composition, source, unit cell
YB6 (cubic), experimental, a = 4.1 Å
"(ZrO2)0.96(Y2O3)0.04 (P42/nmc, tetragonal, fluorite-type non-primitive cell, 298 K)", experimental, "a = 5.098 Å, c = 5.18 Å"
"Mg2SnO4 (Fd-3m, spinel)", experimental, a = 8.601 Å
"TeO2 (P43212, paratellurite)", experimental, "a = 4.81 Å, c = 7.613 Å"
"AgGaGeS4 (orthorhombic, 298 K)", experimental, "a = 12.021 Å, b = 22.918 Å, c = 6.874 Å"
"BaS (Fm-3m, NaCl type)", experimental, a = 6.385 Å
"Ca3N2 (α, cubic D5 type)", experimental, a = 11.42 Å
"Cu12Sb4S13 (I-43m, tetrahedrite)", experimental, a = 10.323 Å
Gd2Si2O7 (E-type), experimental, "b = 5.073 Å, c = 8.33 Å"
"Ce2FeSi3 (P6/mmm, AlB2 type)", experimental, "a = 4.065 Å, c = 4.191 Å"
"YbRe2 (P63/mmc, MgZn2 type (C14))", experimental, "a = 5.34 Å, c = 8.685 Å"
"YBa2Cu3O7 (Ortho I orthorhombic, oxygen deficiency x approximately 0)", experimental, "a = 3.82 Å, b = 3.88 Å, c = 11.68 Å"
"Pb2MnTeO6 (ceramic, cubic)", experimental, a = 8.06 Å
Au0.561Ag0.439, experimental, a = 4.07 Å
Ce1.117Fe4B4 (298 K), experimental, a = 7.06 Å
"Pu2Si3 (P6/mmm, pseudo AlB2 type, pseudo unit cell)", experimental, "a = 3.876 Å, c = 4.09 Å"
"Mo0.35Re0.65 (P42/mnm, D8b)", experimental, "a = 9.57 Å, c = 4.97 Å"
"Mn15Si26 (Nowotny chimney ladder, tetragonal)", experimental, a = 5.52 Å
Mg3N2 (Ia-3), experimental, a = 9.966 Å
Si (cubic (FCC lattice)), experimental, a = 5.431 Å
RhAs2 (RhP2 type), experimental, "a = 6.041 Å, b = 6.082 Å, c = 6.126 Å"
SbTe4Ga2Cl7 (monoclinic), experimental, "a = 7.148 Å, b = 18.854 Å, c = 12.87 Å"
"Sr (α, cF4, 298 K)", experimental, a = 6.084 Å
"BaO (Fm-3m, NaCl type)", experimental, a = 5.54 Å